| formula | density [g/cm³], experimental |
|---|---|
| Bi (rounded value, 298 K) | 9.8 |
| Ca5(PO4)3(OH) (ceramic, hydroxyapatite, 298 K) | 3.16 |
| Mg5(BO3)3F (Pna21) | 3.12 |
| Pb (nominal density) | 11.34 |